According to lab measurements, PrRu2Ge2 (I4/mmm, CeAl2Ga2 type) has a unit cell of a = 4.263 Å, c = 10.022 Å.
In the laboratory, Y2Os3Si5 (P4/mnc, Sc2Fe3Si5 type) shows a unit cell of a = 10.68 Å, c = 5.658 Å.
According to lab measurements, NdFe4.29Co5.71SiC0.5 (I41/amd, BaCd11 type) has a unit cell of a = 9.964 Å, c = 6.44 Å.
In the laboratory, S (α (yellow), orthorhombic A17, 298 K) shows a unit cell of a = 10.44 Å, b = 12.84 Å, c = 24.37 Å.